Reported measurements

formula	unit cell (lab-measured)
MnBi (P63/mmc, NiAs type, quenched from 400 C, nonferromagnetic)	a = 4.33 Å
Lu2Fe3O7 (P63/mmc, (2,1)-type)	c = 28.42 Å
Ca3ZrMgGe3O12 (Ia-3d, garnet)	a = 12.51 Å
MgSO4(H2O)4 (starkeyite)	a = 7.902 Å, b = 13.594 Å, c = 5.92 Å
Ni50Mn30Ga20 (Fm-3m, L2_1 austenite, 324 K)	a = 5.837 Å
PrWO3N (I41/a, powder, scheelite)	a = 5.299 Å, c = 11.631 Å
MgNH4(PO3)3 (R3, rhombohedral)	a = 10.24 Å, c = 7.153 Å
Ni2LuHf (Pm-3m, CsCl type)	a = 3.244 Å
K2Hg3Ge2S8 (orthorhombic)	c = 8.328 Å
Na3InAs2 (monoclinic)	a = 9.677 Å, b = 7.547 Å, c = 15.731 Å
WFeB (TiNiSi type)	a = 5.832 Å, b = 3.161 Å, c = 6.81 Å
Mn2O3 (bixbyite, cubic)	a = 9.411 Å
Sr(Zn0.5Re0.5)O3 (tetragonal perovskite)	a = 7.89 Å, c = 8.01 Å
(La0.875Sr0.125)2CuO4 (I4/mmm, K2NiF4 type, tetragonal)	a = 3.768 Å, c = 13.247 Å
CuBi2O4 (film, tetragonal, electrodeposited at 4.0 V)	a = 8.461 Å, c = 5.802 Å
Ca6Al2(CO3)3(OH)12(H2O)26 (ettringite type (AFt))	a = 10.834 Å, c = 21.25 Å
UHg3 (P63/mmc, A3)	a = 3.33 Å, c = 4.89 Å
CuNi2S4 (Fd-3m, fletcherite)	a = 9.52 Å
Ru (hexagonal)	a = 2.706 Å, c = 4.281 Å
PbO2 (P42/mnm, rutile type)	a = 4.94 Å, c = 3.36 Å
SrBi2Ta1.6W0.4O9 (ceramic, sintered at 1150 C)	a = 5.485 Å, b = 5.463 Å, c = 25.07 Å
UPb3 (AuCu3 type)	a = 4.792 Å
Ta0.84W0.16 (Im-3m, A2 (bcc))	a = 3.28 Å
SmOOH (P-421m, tetragonal)	a = 5.71 Å, c = 5.599 Å
SrFe2As2 (orthorhombic, 90 K)	a = 5.58 Å, b = 5.52 Å, c = 12.3 Å
Ca4Ce6(SiO4)6(OH)2 (P63/m, apatite)	a = 9.61 Å, c = 7.09 Å
Cd0.3Fe1.7SnS4 (Fd-3m, spinel)	a = 10.42 Å
Mg2Tm (P63/mmc, MgZn2 type)	a = 5.987 Å
Ga2U (P6/mmm, AlB2 type)	a = 4.22 Å, c = 4.02 Å
AgGaGe5Se12 (orthorhombic)	a = 12.379 Å, b = 23.695 Å, c = 7.123 Å
UBe12.43Si0.57 (Si-saturated solid solution, 4.1 at% Si, 900 C section)	a = 10.312 Å
Pt8In2As (tetragonal)	a = 3.987 Å, c = 11.079 Å